Experimental results

Experiment gives C (Fd-3m, diamond, type IIA) a linear thermal expansion coefficient of 1.2 10⁻⁶/K.